## CoMnSb (F-43m, C1b)
Experimental results
saturation moment per atom: 1.4 μB

## Mn2Ga (F-43m, film, C1b, cubic film on V-buffered MgO)
Experimental results
saturation moment per atom: 0.533 μB

## Gd6Fe23
Experimental results
saturation moment per atom: 0.51 μB

## Cu2MnAl (extrapolated to 0 K, 0 K)
Experimental results
saturation moment per atom: 1 μB

## GdCo3 (amorphous, film, 4.2 K)
Experimental results
saturation moment per atom: 0.7 μB

## Fe0.9Ni0.1 (extrapolated to 0 K)
Experimental results
saturation moment per atom: 2.26 μB

## Dy (α′, ferromagnetic moment near 0 K, along a)
Experimental results
saturation moment per atom: 10.33 μB

## Ti0.98Co0.02O2 (film, anatase, sputtered, UHV annealed)
Experimental results
saturation moment per atom: 0.00733 μB

## Fe (0 K)
Experimental results
saturation moment per atom: 2.21 μB

## MnSb (293 K)
Experimental results
saturation moment per atom: 1.6 μB

## Zn0.96Co0.04O (insulating, 4 at.% Co-doped ZnO)
Experimental results
saturation moment per atom: 0.122 μB

## Zn0.95Co0.05O (film)
Experimental results
saturation moment per atom: 0.065 μB

## Mn1.77Sn (P63/mmc, Ni2In type)
Experimental results
saturation moment per atom: 0.786 μB

## Cu2MnIn (from low-temperature saturation magnetisation)
Experimental results
saturation moment per atom: 1 μB

## Fe (derived from observed saturation magnetisation)
Experimental results
saturation moment per atom: 2.17 μB

## Ba2Cu2Fe12O22 (Y-type, 0 K)
Experimental results
saturation moment per atom: 0.187 μB

## SrRuO3 (Pnma, orthorhombic perovskite)
Experimental results
saturation moment per atom: 0.28 μB

## YFeNi4
Experimental results
saturation moment per atom: 0.597 μB

## Fe0.919Os0.081 (0 K)
Experimental results
saturation moment per atom: 1.97 μB

## NiFe0.5Ga1.5O4
Experimental results
saturation moment per atom: 0.13 μB

## Co21Ge2B6 (Fm-3m, tau (Cr23C6 type), per Co atom, extrapolated to 0 K and infinite field)
Experimental results
saturation moment per atom: 0.406 μB

## Gd (hexagonal)
Experimental results
saturation moment per atom: 7.35 μB

## Zn0.978Mn0.022O (film, dilute magnetic oxide film, printed per 3d dopant ion)
Experimental results
saturation moment per atom: 0.00176 μB

## Co2TiAl (at 4.2 or 5 K)
Experimental results
saturation moment per atom: 0.177 μB